Experimental results

When La (Fm-3m, fcc (cF4-Cu type), to hR8-La, distorted fcc, 298 K) is measured, the transition pressure is 7 GPa.

When Ca (tP8, to oC8, 298 K) is measured, the transition pressure is 143 GPa.

Researchers measured FeO (Fm-3m, B1, to rhombohedral phase, non-hydrostatic compression, 298 K) and found that its transition pressure is 16 GPa.

Researchers measured RbH (Fm-3m, NaCl type, to CsCl type) and found that its transition pressure is 2.7 GPa.

Researchers measured KBr (Fm-3m, NaCl type, to CsCl type) and found that its transition pressure is 1.8 GPa.

Researchers measured FeO (cubic wüstite, magnetic ordering transition, not structural, slightly iron-deficient sample, 298 K) and found that its transition pressure is 4.7 GPa.

When GaN (P63mc, wurtzite, to rock-salt (NaCl), on loading) is measured, the transition pressure is 52.2 GPa.

When P (R-3m, rhombohedral, to cubic P) is measured, the transition pressure is 11.16 GPa.

When H2O (ice III, to ice V, at II-III-V triple point, 248.85 K) is measured, the transition pressure is 0.344 GPa.

Researchers measured Fe (to nonmagnetic form) and found that its transition pressure is 10 GPa.

When GaN (P63mc, wurtzite, to rock salt, onset on compression) is measured, the transition pressure is 52.2 GPa.

When Tb (hR24-Pr type, to mC4-Ce type, 298 K) is measured, the transition pressure is 51 GPa.

When Fe (bcc, to hcp; mean of onset pressures on loading and unloading, 298 K) is measured, the transition pressure is 13.5 GPa.

Researchers measured BaH2 (PbCl2 type, to Ni2In type) and found that its transition pressure is 2.5 GPa.

Researchers measured Hg (β (tI2), to γ, oP4) and found that its transition pressure is 12 GPa.

When Pb (Fm-3m, ccp (cF4, Cu type), to hcp (hP2, Mg type), 298 K) is measured, the transition pressure is 13.9 GPa.

When P (R-3m, arsenic-type, to simple cubic) is measured, the transition pressure is 9.5 GPa.

When H2O (ice VII, to ice X (symmetric hydrogen bonds); approximate, from mode frequencies extrapolated below 700 cm-1, 298 K) is measured, the transition pressure is 62 GPa.

When C60 (2D rhombohedral polymer, to disordered phase, irreversible, approximate) is measured, the transition pressure is 15 GPa.

Researchers measured Na (Im-3m, bcc, to fcc) and found that its transition pressure is 65 GPa.

When Bi (rhombohedral, first shock transition threshold) is measured, the transition pressure is 2.5 GPa.

When GaP (F-43m, zincblende, to beta-Sn type, onset on loading, 298 K) is measured, the transition pressure is 21.5 GPa.

When CaFe2As2 (to collapsed tetragonal, 300 K) is measured, the transition pressure is 1.7 GPa.

Researchers measured KNbO3 (from the ambient phase to first new crystalline phase, 298 K) and found that its transition pressure is 2 GPa.